When InAs (for Cd, 873 to 1173 K) is measured, the diffusion prefactor D0 is 0.00044 cm²/s.
Researchers measured Ti (hcp, for C) and found that its diffusion prefactor D0 is 5.1 cm²/s.
When W (single-mechanism slope from data at two temperatures, for W, 1705 to 2500 K) is measured, the diffusion prefactor D0 is 0.62 cm²/s.
When Fe (Fm-3m, polycrystal, γ, for S, 1473 to 1623 K) is measured, the diffusion prefactor D0 is 1.4 cm²/s.
When Ir0.5W0.5 (ε, interdiffusion; nonlinear Arrhenius plot, highest temperatures only, for Ir) is measured, the diffusion prefactor D0 is 15 cm²/s.
When KCl (for K, 873 to 1003 K) is measured, the diffusion prefactor D0 is 137 cm²/s.
When InSb (for Zn) is measured, the diffusion prefactor D0 is 5.5 cm²/s.
When Ca5(PO4)3F (apatite, natural apatite, fit below about 600 K, for He) is measured, the diffusion prefactor D0 is 50 cm²/s.
When Cu (for Si, 1073 K) is measured, the diffusion prefactor D0 is 0.037 cm²/s.
Researchers measured Pu (Im-3m, ε, for Pu, 765 to 886 K) and found that its diffusion prefactor D0 is 0.0045 cm²/s.
Researchers measured Cr (for C, 423 to 1873 K) and found that its diffusion prefactor D0 is 0.0087 cm²/s.
When Pb (chemical diffusion, 0-1.0 at.% Cd, for Cd, 440 to 525 K) is measured, the diffusion prefactor D0 is 0.0019 cm²/s.
When NaCl (for Na, 823 to 993 K) is measured, the diffusion prefactor D0 is 3.1 cm²/s.
When MgO (for Be, 1273 to 1973 K) is measured, the diffusion prefactor D0 is 1.41e-05 cm²/s.
Researchers measured Rh0.9W0.1 (β, interdiffusion, for Rh, 1573 to 2073 K) and found that its diffusion prefactor D0 is 2.5e-06 cm²/s.
Researchers measured BaO (component attributed to Ba vacancies, for Ba, 603 to 1353 K) and found that its diffusion prefactor D0 is 3e-10 cm²/s.